| Material | Energy gap (eV) |
|---|---|
| Li2Co(WO4)2 | 2.96 |
| Li2SrGeS4 | 3.75 |